Ni (dilute 119Sn impurity from implanted 119Sb at vacancy-associated site, not substitutional site, no Lorentz field correction, for Sn, 4.2 K) by measurement -> hyperfine field 7.1 T
GdBa2Cu3O6 (Cu(2) site, low oxygen content, below Gd Neel temperature, for Cu) by measurement -> hyperfine field 7.68 T
Fe55Si45 (amorphous, mean over Fe sites, for Fe, 0 K) by measurement -> hyperfine field 4.2 T
Fe2O3 (powder, hematite, mineral phase in soil sample, for Fe, 298 K) by measurement -> hyperfine field 50.9 T
BaCo2Si2O7 (Co site 3, ordered state, for Co) by measurement -> hyperfine field 10.4 T
Cu2OCl2 (polycrystal, melanothallite, for Cu, 2.9 K) by measurement -> hyperfine field 9.94 T
Fe3Ga (Pm-3m, L1_2, for Fe, 0 K) by measurement -> hyperfine field 27.4 T
Fe0.803Mn0.197 (polycrystal, γ, antiferromagnetic phase, unresolved splitting, for Fe, 298 K) by measurement -> hyperfine field 2.4 T
Y2Co14B (4g site (line at 14.6 MHz), for Y) by measurement -> hyperfine field 7 T
Fe2O3 (R-3c, hematite, corrosion product in mixed deposit, for Fe, 300 K) by measurement -> hyperfine field 51.29 T
TbMn6Sn5.4Ga0.6 (Sn-2c site, moments along c, for Sn, 12 K) by measurement -> hyperfine field 30.57 T
BaFe10Mn2O19 (hexaferrite, 2b site, for Fe, 80 K) by measurement -> hyperfine field 42.7 T
Fe3(PO4)O3 (Fe(III)b site, 66.7% area, for Fe, 30 K) by measurement -> hyperfine field 44.67 T
Tb3Fe27Cr2 (polycrystal, site group 1 (Fe3, Fe6, Fe7), for Fe, 4.2 K) by measurement -> hyperfine field 34.6 T
CuFe2O4 (tetragonal, sextet with the smaller isomer shift, for Fe) by measurement -> hyperfine field 48.1 T
RbFeF3 (below 39 K, weakly ferromagnetic state, for Fe) by measurement -> hyperfine field 25.2 T
TmAl (low temperature, electronic ground state only, for Tm) by measurement -> hyperfine field 670 T
YBaFe2O5 (valence-mixed, Fe2.5+ site, above Verwey transition, approximate value, for Fe) by measurement -> hyperfine field 30 T
Fe1.80Sn0.20O3 (powder, corundum-related alpha-Fe2O3 type, smaller-field sextet of two, for Fe, 600 K) by measurement -> hyperfine field 30 T
Fe5Si3 (mean over Fe sites, for Fe, 0 K) by measurement -> hyperfine field 16.8 T
FeSn (P6/mmm, B35, average over sextets, for Fe, 295 K) by measurement -> hyperfine field 11 T
Mg0.5Zn0.5Fe2O4 (spinel, A-site, approximate, for Fe, 77 K) by measurement -> hyperfine field 45.5 T
Y2Co14B (16k2 site, for Co, 4.2 K) by measurement -> hyperfine field 16.58 T
Yb2(SO4)3(H2O)8 (effective field, paramagnetic state with slow relaxation, for Yb) by measurement -> hyperfine field 260 T
Sr0.7Nd0.3Fe9.7Co0.3O19 (P63/mmc, powder, magnetoplumbite, 2a site, nominal Fe-deficient composition, for Fe, 298 K) by measurement -> hyperfine field 51.1 T
Y3Fe5O12 (Ia-3d, garnet, d site, for Fe, 298 K) by measurement -> hyperfine field 39 T
Tb3Fe26Cr3 (polycrystal, site group 2 (Fe5, Fe10), for Fe, 4.2 K) by measurement -> hyperfine field 26.2 T
Fe0.5VS2 (for Fe) by measurement -> hyperfine field 12 T
Fe0.413Co0.587 (powder, average field, ball-milled nanocrystalline, 60 wt% Co, for Fe, 300 K) by measurement -> hyperfine field 34.28 T
SrFe11O19 (P63/mmc, powder, magnetoplumbite, 12k site, nominal Fe-deficient composition, for Fe, 298 K) by measurement -> hyperfine field 41.5 T
Cu0.5Co0.5Fe1.99Sm0.01O4 (Fd-3m, powder, spinel, A site, for Fe, 298 K) by measurement -> hyperfine field 48.93 T
Fe2O3 (R-3c, polycrystal, hematite, at dilute 181Ta impurity on Fe site, for Ta, 900 K) by measurement -> hyperfine field 3.7 T